Values from experiment

Q: What refractive index has been measured for NaI (Tl-doped)?
A: 1.82.

Q: What refractive index has been measured for CaB3O4(OH)3(H2O) (at 589 nm, colemanite, single value for anisotropic crystal)?
A: 1.59.

Q: What refractive index has been measured for CuBr (at 532 nm)?
A: 2.152.

Q: What refractive index has been measured for NaCl (nominal value for infrared window)?
A: 1.5.

Task: give the experimental result for Zr(NH4)3F7 (at 589 nm, 298 K).
Answer: refractive index 1.433

Q: What refractive index has been measured for ZnTe?
A: 2.72.

Task: give the experimental result for Mn2NaH(SiO3)3 (at 589 nm, serandite, greatest principal value).
Answer: refractive index 1.705

Task: give the experimental result for SiC (4H, along c).
Answer: refractive index 2.712